Reported measurements

formula & method & spin-wave stiffness [meV Å²] \\
\hline
Fe75P15C10 (amorphous) & experiment & 149 \\
Co2FeAl (Pm-3m, film, B2, 298 K) & experiment & 370 \\
(Fe0.25Ni0.75)75P16B6Al3 (amorphous) & experiment & 32 \\
Fe (bcc) & experiment & 314 \\
Co75P25 (amorphous, film, electrodeposited, approximately 25 at.% P, 4.2 K) & experiment & 138 \\
Fe0.198Ni0.802 (extrapolated to 0 K, 0 K) & experiment & 390 \\
Fe0.5Ni0.5 (293 K) & experiment & 200 \\